Experimental results

- C (enthalpy of atomisation at 298 K, 298 K): cohesive energy (experimental) 715 kJ/mol
- La (hexagonal): cohesive energy (experimental) 433.75 kJ/mol
- Cr (standard enthalpy of atomisation, 298 K): cohesive energy (experimental) 397 kJ/mol
- Cu (heat of atomization at 298 K, 298 K): cohesive energy (experimental) 343 kJ/mol
- Sn (enthalpy of atomisation): cohesive energy (experimental) 301.2 kJ/mol
- Au (standard sublimation enthalpy, 298 K): cohesive energy (experimental) 368.2 kJ/mol
- B (standard enthalpy of atomisation): cohesive energy (experimental) 565 kJ/mol
- Ni (enthalpy of atomisation at 298.15 K, 298 K): cohesive energy (experimental) 421.86 kJ/mol